Laboratory data

## Si3N4 (ceramic, pressureless sintered, Y2O3-Al2O3 additive, >99% dense, 298 K)
Experimental results
thermal conductivity: 80 W/(m K)

## Ge (lattice part, approximate, 300 K)
Experimental results
thermal conductivity: 63 W/(m K)

## Ce (500 K)
Experimental results
thermal conductivity: 15.5 W/(m K)

## PbTe (n-type, doped with 0.03 mol% PbI2, 298 K)
Experimental results
thermal conductivity: 2.7 W/(m K)

## Tm (along c, 150 K)
Experimental results
thermal conductivity: 22 W/(m K)

## C (film, bilayer graphene, two layers, mechanically exfoliated, in the basal plane)
Experimental results
thermal conductivity: 620 W/(m K)

## Cu (98-99.9% pure, 473.15 K)
Experimental results
thermal conductivity: 373.32 W/(m K)

## CsI (Pm-3m, CsCl structure, 298 K)
Experimental results
thermal conductivity: 0.97 W/(m K)